Values from experiment

Q: What static permittivity has been measured for SrBi4Ti4O15 (amorphous, film, at 1 kHz, spin-coated, annealed at 400 C)?
A: 116.3.

Q: What static permittivity has been measured for KF (powder, at 63 MHz, powder value converted to compact solid, 291 K)?
A: 5.91.

Q: What static permittivity has been measured for KB5O8(H2O)4 (orthorhombic, clamped, along axis 2)?
A: 4.6.

Q: What static permittivity has been measured for Al2O3 (ceramic, at 2460 MHz, sintered, density 3.85 g/cm3, 295 K)?
A: 9.06.

Q: What static permittivity has been measured for Y2O3 (film, approximate, insulator layer in electroluminescent display)?
A: 10.

Task: give the experimental result for SiO2 (epsilon22, at 94 GHz, in the basal plane, 298 K).
Answer: static permittivity 4.41

Q: What static permittivity has been measured for Si3N4 (ceramic, β, 773 K)?
A: 8.2.

Q: What static permittivity has been measured for Ca5Co4(VO4)6 (ceramic, microwave, sintered at 875 C)?
A: 10.1.